Reported measurements

| formula | density [g/cm³], experimental |
|---|---|
| C (graphite (hexagonal)) | 2.26 |
| (Na2O)0.15(B2O3)0.85 (amorphous, annealed glass, batch composition) | 2.116 |
| MnO (Fm-3m, rock salt, 280 K) | 5.364 |
| Bi2Te3 (solid at its melting point) | 7.5 |
| Fe2.888GeTe2 (hexagonal, calculated from lattice parameters, 298 K) | 7.15 |
| Mg2Si (cubic) | 2 |
| BaSO4 (barite, from specific gravity) | 4.5 |
| Na2FeB3P2O11(OH)(H2O)0.67 (hexagonal, calculated from X-ray cell) | 2.742 |
| CaF2 (195 K) | 3.198 |
| NaAlSi2O6 (polycrystal, jadeite, natural untreated jade, from specific gravity) | 3.33 |
| TiO2 (rutile, 293 K) | 4.2 |
| Co32Cr28Ni32.94Al4.06Ti3 (Fm-3m, polycrystal, fcc) | 7.84 |
| Pb(OH)Br (rhombic (laurionite-type, bromolaurionite), printed as specific gravity, 292 K) | 6.721 |
| MnWO4 (monoclinic) | 7.135 |
| Y2SiO4S | 4.513 |
| Pd (technically pure, 298 K) | 12.075 |
| Si (amorphous) | 2 |
| CaFeH6(MoO4)4(PO4)(H2O)6 (melkovite) | 2.971 |
| TcF6 | 3 |
| CaSO4(H2O)2 (C2/c, gypsum, approximate specific gravity) | 2.3 |
| MgSiO3 (enstatite (orthorhombic pyroxene), 298 K) | 3.198 |
| Pb3(CO3)2(OH)2 (hydrocerussite, hexagonal, specific gravity of mineral) | 6.8 |
| Mg6Fe2CO3(OH)16(H2O)4 (P63/mmc, sjögrenite, calculated from unit cell) | 2.11 |
| FeCO3 (siderite) | 4 |
| WTe2 (orthorhombic, 298 K) | 9.43 |
| Cu2HgSnSe4 (tetragonal) | 6.47 |
| KAl2(PO4)2OH(H2O)2 (monoclinic) | 2.55 |
| Ca3N2 (γ, orthorhombic, theoretical (X-ray) density) | 2.73 |
| H2O (R-3, ice II, high-pressure phase recovered to zero pressure, 123 K) | 1.17 |
| NaZr2(PO4)3 (directly measured density) | 3.21 |
| NaSb(OH)6 (P42/n, mopungite, X-ray density) | 3.264 |
| InCl (red form) | 4.18 |